compound, source, heat of fusion [kJ/mol]
"GaAs (F-43m, zincblende)", measured, 88
Al2O3, measured, 111
FeBr2, measured, 50
Co (γ), measured, 17
BaCl2, measured, 16
CrCl2 (orthorhombic), measured, 32
"Nb2O5 (at 1785 K, from enthalpy measurements)", measured, 104
CsI, measured, 26
"Tm (P63/mmc, hcp)", measured, 17
SnCl2, measured, 13
"Na3Sb (P63/mmc, D0_18)", measured, 77
U (cubic), measured, 9.2